{"formula": "V5Ge3 (298 K)", "source": "measured", "resistivity [μΩ cm]": 157.1}
{"formula": "Hf (hcp, commercially pure, 0.2-3% Zr, 298 K)", "source": "measured", "resistivity [μΩ cm]": 33.7}
{"formula": "Hg (solid, 80 K)", "source": "measured", "resistivity [μΩ cm]": 7.38}
{"formula": "NbAl3 (293 K)", "source": "measured", "resistivity [μΩ cm]": 49}
{"formula": "TiSe2 (P-3m1, 1e+20 carriers per cm³, C6, p-type semimetal, in the basal plane, 298 K)", "source": "measured", "resistivity [μΩ cm]": 1320}
{"formula": "Ag0.297Pd0.703 (polycrystal, 350 K)", "source": "measured", "resistivity [μΩ cm]": 41.3}
{"formula": "Bi (trigonal, along c, 298 K)", "source": "measured", "resistivity [μΩ cm]": 138.1}
{"formula": "Ta (printed as electrical conductivity, 293 K)", "source": "measured", "resistivity [μΩ cm]": 14}
{"formula": "TiB2 (along c, 77 K)", "source": "measured", "resistivity [μΩ cm]": 1.2}
{"formula": "U (273 K)", "source": "measured", "resistivity [μΩ cm]": 30.8}
{"formula": "PdSi (film, laser-reacted thin film on Si)", "source": "measured", "resistivity [μΩ cm]": 31}
{"formula": "Ba (400 K)", "source": "measured", "resistivity [μΩ cm]": 51.4}
{"formula": "Au0.982Ag0.018 (99 wt% Au, 300 K)", "source": "measured", "resistivity [μΩ cm]": 2.8}
{"formula": "Co40Fe22Nb8B30 (amorphous, 298 K)", "source": "measured", "resistivity [μΩ cm]": 237}
{"formula": "TaB2 (hexagonal)", "source": "measured", "resistivity [μΩ cm]": 37}
{"formula": "U3As4 (I-43d, Th3P4 type, along [110], 300 K)", "source": "measured", "resistivity [μΩ cm]": 491}
{"formula": "Au (bulk electrical conductivity)", "source": "measured", "resistivity [μΩ cm]": 2.27}
{"formula": "Co (P63/mmc, hcp (A3), 273 K)", "source": "measured", "resistivity [μΩ cm]": 5.57}
{"formula": "Sn0.99886Bi0.00114 (polycrystal, 290 K)", "source": "measured", "resistivity [μΩ cm]": 11.51}
{"formula": "Sn (tetragonal, 293 K)", "source": "measured", "resistivity [μΩ cm]": 11.5}
{"formula": "Ho (P63/mmc, polycrystal, hcp, 298 K)", "source": "measured", "resistivity [μΩ cm]": 81}
{"formula": "Zn (293 K)", "source": "measured", "resistivity [μΩ cm]": 5.916}
{"formula": "Cu (293 K)", "source": "measured", "resistivity [μΩ cm]": 1.63}
{"formula": "U (orthorhombic, 298 K)", "source": "measured", "resistivity [μΩ cm]": 30.8}
{"formula": "Y2C3", "source": "measured", "resistivity [μΩ cm]": 446}
{"formula": "Ce (fcc)", "source": "measured", "resistivity [μΩ cm]": 78}
{"formula": "NbSi2", "source": "measured", "resistivity [μΩ cm]": 24.5}
{"formula": "Ga (298 K)", "source": "measured", "resistivity [μΩ cm]": 15}
{"formula": "YBa2Cu3O7 (film, approximate, low-porosity epitaxial film, in the basal plane, 300 K)", "source": "measured", "resistivity [μΩ cm]": 300}
{"formula": "Co (293 K)", "source": "measured", "resistivity [μΩ cm]": 6.99}
{"formula": "Er", "source": "measured", "resistivity [μΩ cm]": 83}
{"formula": "Cu0.756Au0.244 (alloy, 50 wt% Cu, 293 K)", "source": "measured", "resistivity [μΩ cm]": 11.2}